Sn1.2Mo6S7.6 (Chevrel phase, nominal starting composition, hexagonal cell, 298 K) | measured | unit cell a = 9.16 Å, c = 11.34 Å
Rb2LiFeF6 (Fm-3m, cubic elpasolite, high-pressure form) | measured | unit cell a = 8.244 Å
NbN1.031 (Fm-3m, polycrystal, delta, B1 (rock-salt)) | measured | unit cell a = 4.381 Å
Zn3As2 (Fm-3m, β, face-centred cubic, 1053 K) | measured | unit cell a = 5.959 Å
Ba(Er0.5U0.5)O3 (Fm-3m, (NH4)3FeF6 type ordered perovskite) | measured | unit cell a = 8.67 Å
NiTiO3 (R-3, ilmenite) | measured | unit cell a = 5.032 Å, c = 13.792 Å
URhAl (P-62m, Fe2P type, along a) | measured | unit cell a = 6.965 Å
TmTe (Fm-3m, NaCl structure) | measured | unit cell a = 6.35 Å
TaPd3 (I4/mmm, TiAl3 type (DO22)) | measured | unit cell a = 3.89 Å
TiO2 (brookite) | measured | unit cell a = 9.184 Å, b = 5.447 Å
ScS (Fm-3m, NaCl type) | measured | unit cell a = 5.192 Å
Er3Fe5O12 (Ia-3d, garnet) | measured | unit cell a = 12.325 Å